Reported measurements

According to lab measurements, YFe5Al7 (iron magnetization per formula unit) has a saturation moment per atom of 0.446 μB.

According to lab measurements, CoFe2O4 (spinel, in the basal plane, 300 K) has a saturation moment per atom of 0.51 μB.

According to lab measurements, UCoGe has a saturation moment per atom of 0.013 μB.

According to lab measurements, Tm3Fe5O12 (Ia-3d, garnet) has a saturation moment per atom of 0.05 μB.

In the laboratory, Tl2Mn2O7 (Fd-3m, pyrochlore) shows a saturation moment per atom of 0.498 μB.

In the laboratory, Fe (from saturation magnetisation, given as unpaired spins per atom) shows a saturation moment per atom of 2.22 μB.

In the laboratory, Mn4N (ε, extrapolated to 0 K, 0 K) shows a saturation moment per atom of 0.23 μB.

In the laboratory, Li(Fe0.8Al0.2)5O8 (spinel, 0 K) shows a saturation moment per atom of 0.0886 μB.

According to lab measurements, TbAl1.92Ni0.08 has a saturation moment per atom of 2.73 μB.

According to lab measurements, Fe3O4 (Fd-3m, magnetite, rounded, from saturation magnetisation) has a saturation moment per atom of 0.57 μB.

According to lab measurements, PbFe12O19 (P63/mmc, M-type hexagonal ferrite (magnetoplumbite), 0 K) has a saturation moment per atom of 0.581 μB.

In the laboratory, YFe10Cr2 (I4/mmm, ThMn12 type, 293 K) shows a saturation moment per atom of 1.15 μB.

According to lab measurements, UNi2 (P63/mmc, polycrystal, C14 Laves, from approach to saturation fit, 5 K) has a saturation moment per atom of 0.0433 μB.

According to lab measurements, YNi3 (amorphous, film, nominal composition, sputtered, 4.2 K) has a saturation moment per atom of 0.03 μB.

In the laboratory, Fe (bcc, 0 K) shows a saturation moment per atom of 2.217 μB.

According to lab measurements, Dy has a saturation moment per atom of 10.1 μB.